Experimental results

Measurements on Al2O3 (Fd-3m, at 589 nm, γ) yield a refractive index of 1.696.

By experiment, one obtains for KY(WO4)2 (at 1060 nm, from Sellmeier fit, least principal value) a refractive index of 1.975.